## U (α-U (A20))
Lab-measured results
unit cell: a = 2.844 Å, b = 5.869 Å, c = 4.932 Å

## FeMn2O4 (distorted spinel)
Lab-measured results
unit cell: a = 8.31 Å, c = 8.85 Å

## Hg3Bi2S2Cl8 (monoclinic)
Lab-measured results
unit cell: a = 12.938 Å, b = 7.383 Å, c = 9.261 Å

## Al5FeSi (β, monoclinic)
Lab-measured results
unit cell: a = 6.12 Å, b = 6.12 Å

## PrRhO3 (orthorhombic)
Lab-measured results
unit cell: a = 5.414 Å, b = 5.747 Å, c = 7.803 Å

## K2ZnF4 (I4/mmm, K2NiF4 type)
Lab-measured results
unit cell: a = 4.058 Å, c = 13.109 Å

## YbI2 (P-3m1, CdI2 type)
Lab-measured results
unit cell: a = 4.49 Å

## Cu3AsS4 (enargite)
Lab-measured results
unit cell: a = 6.41 Å, b = 7.42 Å, c = 6.15 Å

## TiCl3 (β)
Lab-measured results
unit cell: a = 6.27 Å, c = 5.82 Å

## Sr(Fe0.33Nb0.67)O3 (tetragonal perovskite)
Lab-measured results
unit cell: a = 3.997 Å, c = 4.018 Å

## FeTe2 (marcasite type (C18))
Lab-measured results
unit cell: a = 3.857 Å, c = 6.273 Å

## BaSO4 (orthorhombic)
Lab-measured results
unit cell: a = 8.87 Å, b = 5.453 Å, c = 7.151 Å